Experimental results

composition, source, heat capacity [J/(mol K)]
KClO3 (273 K), measured, 97.95
"Ge (Fd-3m, diamond)", measured, 22.93
In (298.15 K), measured, 26.74
"Mo (Im-3m, bcc, 298 K)", measured, 24
"NH4F (solid, 298 K)", measured, 65.3
SiO2 (298 K), measured, 44.48
LuVO3 (298 K), measured, 99.6
Ca2V2O7 (298 K), measured, 213.9
"RbF (Fm-3m, rock salt, 300 K)", measured, 50.72
"Al2Si4O10(OH)2 (pyrophyllite, 298 K)", measured, 294.34
"SiC (β, whisker, 298 K)", measured, 27.6
"Rh (film, electrodeposited)", measured, 25.4
Ni (293 K), measured, 26.17
"K (Im-3m, bcc, 298 K)", measured, 29.4
B (298 K), measured, 11.87
"ThCl4 (I41/a, tetragonal, 298 K)", measured, 120.3